Laboratory data

compound, source, melting point [°C]
"Bi2Sr2CaCu2O8 (Bi-2212, incongruent, in pure N2)", measured, 830
AlTeI7 (incongruent), measured, 172
LiNbO3 (congruent), measured, 1253
NO (P21/c), measured, -163.6
FeSi2, measured, 1220
AgInP2Se6 (congruent), measured, 673
HgTe (coloradoite), measured, 670
GeClF3 (triple point), measured, -66.2
"La7Ni3 (P63mc, Th7Fe3 type)", measured, 530
Ni2Si, measured, 1309
AsOF3, measured, -68
NaNO3, measured, 310.5
Na5B2P3O13 (congruent), measured, 787
HgTe (cubic), measured, 670
CsCl (β), measured, 646
"NaCrSi2O6 (C2/c, ureyite, incongruent, to Cr2O3 and liquid, approximate)", measured, 1150
"SiO2 (α-tridymite (high-temperature, hexagonal), metastable melting)", measured, 1670
Ti3Al, measured, 1680
Rb2ZrSi2O7, measured, 1350
"Er2S3 (P21/m, δ)", measured, 1730
Na2Cr2O7 (after dehydration of the dihydrate), measured, 356
RbSrCl3, measured, 705
Na2S2 (approximate), measured, 490
"CaMgSi2O6 (C2/c, diopside)", measured, 1390